Measurements on NH4H2AsO4 (KH2PO4 type, along c, 293 K) yield a linear thermal expansion coefficient of 1 10⁻⁶/K.
By experiment, one obtains for Pt (293 to 1773 K) a linear thermal expansion coefficient of 11.31 10⁻⁶/K.
By experiment, one obtains for ZnSe (F-43m, zinc blende, 473 K) a linear thermal expansion coefficient of 8.3 10⁻⁶/K.
Measurements on V1.94Cr0.06O3 (along c) yield a linear thermal expansion coefficient of 4 10⁻⁶/K.
Measurements on Al (commercial purity, 99%+, 293 to 373 K) yield a linear thermal expansion coefficient of 23.6 10⁻⁶/K.
Measurements on TaZr2.75O8 (ceramic, 298 to 1573 K) yield a linear thermal expansion coefficient of 9.14 10⁻⁶/K.
Measurements on BeAl2O4 (Cr-doped (alexandrite), along a) yield a linear thermal expansion coefficient of 5.9 10⁻⁶/K.
By experiment, one obtains for SiC a linear thermal expansion coefficient of 3.1 10⁻⁶/K.
By experiment, one obtains for Rb (bcc, mean value, mostly over 0-100 C) a linear thermal expansion coefficient of 90 10⁻⁶/K.
By experiment, one obtains for Al2O3 (ceramic, 99.5% alumina, commercial grade, 298 to 473 K) a linear thermal expansion coefficient of 6.3 10⁻⁶/K.
Measurements on CaF2 (polycrystal, Irtran 3) yield a linear thermal expansion coefficient of 18.9 10⁻⁶/K.
By experiment, one obtains for Al (at standard temperature) a linear thermal expansion coefficient of 22.38 10⁻⁶/K.
Measurements on Cr2O3 (293 to 1673 K) yield a linear thermal expansion coefficient of 9.55 10⁻⁶/K.
Measurements on SiC (β, whisker, 98-99% SiC) yield a linear thermal expansion coefficient of 5 10⁻⁶/K.
Measurements on Ge (diamond, 273 to 573 K) yield a linear thermal expansion coefficient of 6.1 10⁻⁶/K.
Measurements on InN (P63mc, wurtzite, along c, 360 K) yield a linear thermal expansion coefficient of 3.15 10⁻⁶/K.
By experiment, one obtains for Al2O3 (R-3c, ceramic, α (corundum), 99.9% pure, 298 to 1473 K) a linear thermal expansion coefficient of 8.3 10⁻⁶/K.
Measurements on Au (273 to 373 K) yield a linear thermal expansion coefficient of 14.7 10⁻⁶/K.
Measurements on Be (P63/mmc, hcp, 473 to 1073 K) yield a linear thermal expansion coefficient of 17.4 10⁻⁶/K.
By experiment, one obtains for CaMgSi2O6 (diopside, along b) a linear thermal expansion coefficient of 15.5 10⁻⁶/K.
Measurements on Fe2O3 (hematite, 473 K) yield a linear thermal expansion coefficient of 10 10⁻⁶/K.
Measurements on SiC (typical value) yield a linear thermal expansion coefficient of 4.2 10⁻⁶/K.
Measurements on Ir (polycrystal, 273 to 1973 K) yield a linear thermal expansion coefficient of 8.7 10⁻⁶/K.
By experiment, one obtains for MgF2 (polycrystal, hot-pressed) a linear thermal expansion coefficient of 10.7 10⁻⁶/K.
Measurements on Ga2Se3 (25 K) yield a linear thermal expansion coefficient of 1.5 10⁻⁶/K.
Measurements on Fe2O3 (hematite, 873 K) yield a linear thermal expansion coefficient of 11 10⁻⁶/K.
Measurements on Sc2W3O12 (Pbcn, orthorhombic, average linear, 303 to 1073 K) yield a linear thermal expansion coefficient of -1.9 10⁻⁶/K.
By experiment, one obtains for NbO2 (I41/a, low-temperature tetragonal, pseudorutile cell axis, along c, 373 K) a linear thermal expansion coefficient of 9.3 10⁻⁶/K.
Measurements on TiB2 yield a linear thermal expansion coefficient of 7.8 10⁻⁶/K.
Measurements on Sn yield a linear thermal expansion coefficient of 20.7 10⁻⁶/K.
By experiment, one obtains for Al2Fe (900 K) a linear thermal expansion coefficient of 18.1 10⁻⁶/K.
By experiment, one obtains for BeO (ceramic, 99% BeO, 423 to 673 K) a linear thermal expansion coefficient of 8.1 10⁻⁶/K.